Measured properties

## Fe2(OH)2(SO4)2(H2O)7 (P-1, at 589 nm, hohmannite, greatest principal value)
Experimental results
refractive index: 1.7

## ZnSO4(H2O)7 (at 589 nm, goslarite, greatest principal value)
Experimental results
refractive index: 1.5

## K3Li2Nb5O15 (tungsten bronze, n0)
Experimental results
refractive index: 2.3

## K3NaFeCl6 (at 589 nm, rinneite)
Experimental results
refractive index: 1.6

## NiO (at 671 nm)
Experimental results
refractive index: 2.3

## SiO2 (C2/c, at 589 nm, coesite, mean refractive index)
Experimental results
refractive index: 1.6

## SnO2 (tetragonal, 293 K)
Experimental results
refractive index: 2

## Ca2B5SiO9(OH)5 (at 589 nm, howlite, fine-grained aggregate)
Experimental results
refractive index: 1.6

## PbTe (at 495.9 nm)
Experimental results
refractive index: 1.4

## Na3AlF6 (film, at 630 nm)
Experimental results
refractive index: 1.3

## Al2Si4O10(OH)2 (at 589 nm, pyrophyllite, average of narrow range, middle principal value)
Experimental results
refractive index: 1.6

## InP (F-43m, at 826.6 nm, zincblende)
Experimental results
refractive index: 3.5

## Cs2Fe(SO4)2(H2O)6 (at 434 nm, middle principal value)
Experimental results
refractive index: 1.5

## GaAs (at 5000 nm)
Experimental results
refractive index: 3.3

## P4O10 (at 589 nm, O-form, orthorhombic, greatest principal value)
Experimental results
refractive index: 1.6

## (NH4)H2PO4 (at 546 nm, in the basal plane)
Experimental results
refractive index: 1.5